The band gap of Cu3TaSe4 is 2.35 eV.

Consider KTaO3 (perovskite), which has a band gap of approximately 3.57 eV.